Values from experiment

formula & method & linear thermal expansion coefficient [10⁻⁶/K] \\
\hline
Be (298 to 373 K) & experiment & 11.54 \\
Os (polycrystal, 623 K) & experiment & 5.7 \\